Reported measurements

Measurements on Cu2ZnSnS4 (film, with TiO2, Cu2ZnSnS4's edge is higher) yield a size of the valence band offset of 2.1 eV. Measurements on GaSe (amorphous Si on cleaved GaSe, with Si, Si's edge is higher) yield a size of the valence band offset of 0.74 eV. Measurements on AlN (with InN) yield a size of the valence band offset of 1.8 eV. Measurements on Si ((110) face, Si overlayer on cleaved GaP(110), no Al intralayer, with GaP) yield a size of the valence band offset of 0.85 eV. Measurements on Ga2O3 (anodic oxidation, with GaN, GaN's edge is higher) yield a size of the valence band offset of 0.9 eV. Measurements on Ge ((100) face, epitaxial Ge grown at 340 C on GaAs(100), with GaAs) yield a size of the valence band offset of 0.46 eV. Measurements on SiO2 (approximate value, with Si) yield a size of the valence band offset of 4.6 eV. By experiment, one obtains for InN (film, wurtzite, InN grown on GaN, c-plane sapphire substrate, with GaN, InN's edge is higher) a size of the valence band offset of 0.93 eV. Measurements on GaAs ((110) face, GaAs grown on AlAs, with AlAs, GaAs's edge is higher) yield a size of the valence band offset of 0.42 eV. By experiment, one obtains for SiO2 (amorphous, film, (111) face, ultra-thin oxide 1.8-3.7 nm on Si(111), charging corrected, with Si) a size of the valence band offset of 4.4 eV. Measurements on CdS (Si overlayer on cleaved CdS(10-10), valence edges extrapolated linearly, with Si, Si's edge is higher, 298 K) yield a size of the valence band offset of 1.6 eV. By experiment, one obtains for Ge (film, (100) face, Ge on GaAs (100)Ga c(8x2), 22 A Ge, with GaAs, Ge's edge is higher) a size of the valence band offset of 0.55 eV. Measurements on Ga2O3 (electron-beam evaporated Ga2O3, with GaN, GaN's edge is higher) yield a size of the valence band offset of 1 eV. Measurements on In0.52Al0.48As (near 0 K, type II, with InP, In0.52Al0.48As's edge is higher) yield a size of the valence band offset of 0.16 eV. Measurements on GaAs ((100) face, MBE-grown c(2x8) initial GaAs surface, with Ge) yield a size of the valence band offset of 0.4 eV. By experiment, one obtains for AlSb (with GaSb, GaSb's edge is higher) a size of the valence band offset of 0.45 eV. Measurements on Ge (n-Ge/p-GaAs heterojunction, with GaAs, Ge's edge is higher, 296 K) yield a size of the valence band offset of 0.56 eV. Measurements on Ga2O3 (AlN by thermal ALD, with AlN, Ga2O3's edge is higher) yield a size of the valence band offset of 0.72 eV. By experiment, one obtains for Ge (approximate, non-degenerate Ge on non-degenerate GaAs, from heterojunction electrical characteristics, with GaAs) a size of the valence band offset of 0.55 eV. Measurements on CdS (average of several experiments, no intralayer, with Ge) yield a size of the valence band offset of 1.7 eV. Measurements on ZrO2 (film, with Si, Si's edge is higher) yield a size of the valence band offset of 3.1 eV. Measurements on (Al0.35Ga0.65)2O3 (film, ALD Al2O3 on PLD film, type I, with Al2O3, (Al0.35Ga0.65)2O3's edge is higher) yield a size of the valence band offset of 0.28 eV. Measurements on Si (with SiO2, Si's edge is higher) yield a size of the valence band offset of 4.1 eV. Measurements on ZnSe (average of several experiments, no intralayer, with Ge) yield a size of the valence band offset of 1.5 eV.